Researchers measured Pt0.992Co0.008 and found that its Curie temperature is 2.75 K. When Gd6Fe23 (Fm-3m, Th6Mn23 type) is measured, the Curie temperature is 659 K. Researchers measured La0.67Sr0.33MnO3 (film, on SrTiO3 single crystal substrate) and found that its Curie temperature is 332 K. When TiBe1.84Cu0.16 is measured, the Curie temperature is 4.74 K.